Ag2SO4 (orthorhombic) was studied experimentally, and its unit cell equals a = 5.831 Å, b = 12.676 Å, c = 10.271 Å.
TaCr2 (Fd-3m, MgCu2 type) was studied experimentally, and its unit cell equals a = 6.947 Å.
As measured, BC2N (hexagonal) is found to have a unit cell of a = 2.43 Å.
CuCl (298 K) was studied experimentally, and its unit cell equals a = 5.41 Å.
K3P (P63/mmc, Na3As type) was studied experimentally, and its unit cell equals a = 5.69 Å, c = 10.05 Å.
NiAl2O4 (Fd-3m, powder, spinel, quenched from 1673 K, 294 K) was studied experimentally, and its unit cell equals a = 8.051 Å.
TaZn2 (P63/mmc, MgZn2 type (C14)) was studied experimentally, and its unit cell equals a = 5.07 Å, c = 8.21 Å.
As measured, Pt5Zn21 (gamma-brass type) is found to have a unit cell of a = 18.116 Å.
As measured, Mn5(PO3OH)2(PO4)2(H2O)4 (hureaulite) is found to have a unit cell of a = 17.594 Å, b = 9.086 Å, c = 9.404 Å.
AuCd (Pm-3m, β1, B2, phase above 60-80 °C) was studied experimentally, and its unit cell equals a = 3.33 Å.
As measured, Rb2RhF6 (trigonal) is found to have a unit cell of a = 5.91 Å, c = 4.81 Å.
As measured, Al4SiN4O2 (15R) is found to have a unit cell of a = 3.013 Å, c = 41.862 Å.
B (R-3m, α-rhombohedral, hexagonal axes) was studied experimentally, and its unit cell equals a = 4.908 Å, c = 12.567 Å.
MnI2 (hexagonal) was studied experimentally, and its unit cell equals a = 4.146 Å.
K3W2Cl9 (K7_1) was studied experimentally, and its unit cell equals a = 7.17 Å, c = 16.19 Å.
Cs0.7Mn0.7Ti1.3O4 (orthorhombic, isotypic with Rb0.75Mn0.75Ti1.25O4) was studied experimentally, and its unit cell equals a = 3.924 Å, b = 16.847 Å, c = 2.933 Å.